Experimental results

Experiment gives LiNbO3 (R3c, lithium niobate type) a ferroelectric Curie temperature of 1210 °C.
Experiments find that Bi4Ti2.92W0.04Ta0.04O12 (ceramic) has a ferroelectric Curie temperature of 648 °C.
Experiment gives Sr0.105K0.425Bi0.455TiO3 (ceramic) a ferroelectric Curie temperature of 250 °C.
Experiment gives Pb(Zr0.95Ti0.05)O3 (ceramic, rhombohedral R3m ferroelectric to cubic paraelectric; antiferroelectric at room temperature) a ferroelectric Curie temperature of 236 °C.
Experiments find that Bi4Ti3O12 (Aurivillius-type, approximate) has a ferroelectric Curie temperature of 675 °C.
Experiment gives Pb3ZnNb2O9 (perovskite, relaxor, diffuse transition, permittivity maximum) a ferroelectric Curie temperature of 140 °C.
Experiments find that Ba2NaNb5O15 (approximate) has a ferroelectric Curie temperature of 580 °C.
Experiments find that Bi0.5Na0.5TiO3 (film, perovskite, temperature of permittivity maximum at 100 kHz) has a ferroelectric Curie temperature of 318.4 °C.
Experiment gives Pb5Ge1.5Si1.5O11 (approximate) a ferroelectric Curie temperature of -30 °C.
Experiments find that Ba2NaNb5O15 (tetragonal tungsten bronze) has a ferroelectric Curie temperature of 560 °C.
Experiments find that (Bi0.5Na0.5TiO3)0.92(BaTiO3)0.06(Y0.5Na0.5TiO3)0.02 has a ferroelectric Curie temperature of 267 °C.
Experiment gives Pb0.75La0.25TiO3 (ceramic) a ferroelectric Curie temperature of 105 °C.
Experiments find that PbBi2Nb2O9 (ceramic, dielectric anomaly, no hysteresis loops observed) has a ferroelectric Curie temperature of 526 °C.
Experiment gives PbZr0.52Ti0.48O3 (film, ferroelectric-paraelectric transition, thin film) a ferroelectric Curie temperature of 387 °C.
Experiment gives Bi4Ti2.98V0.02O12.01 a ferroelectric Curie temperature of 674 °C.
Experiment gives Bi0.55Pb0.45Ni0.275Ti0.725O3 (ceramic) a ferroelectric Curie temperature of 400 °C.
Experiment gives Bi0.36Pb0.64Sc0.36Ti0.64O3 (ceramic, perovskite, undoped) a ferroelectric Curie temperature of 437 °C.
Experiments find that Sr0.48Ba0.52Nb2O6 has a ferroelectric Curie temperature of 115 °C.
Experiment gives PbNb2O6 (ceramic, orthorhombic, at 1 kHz, sintered at 1270 C for 4.5 h) a ferroelectric Curie temperature of 531 °C.
Experiment gives (KNbO3)0.313(LiNbO3)0.093(BaNb2O6)0.594 (tetragonal tungsten bronze) a ferroelectric Curie temperature of 457 °C.
Experiments find that (LiNbO3)0.325(BaNb2O6)0.675 (TPTB (tungsten bronze type)) has a ferroelectric Curie temperature of 630 °C.
Experiments find that NaNO2 (first-order transition) has a ferroelectric Curie temperature of 161 °C.
Experiment gives PbMg0.2367Nb0.4733Ti0.29O3 a ferroelectric Curie temperature of 129 °C.
Experiments find that Pb(Sc0.5Nb0.5)O3 has a ferroelectric Curie temperature of 90 °C.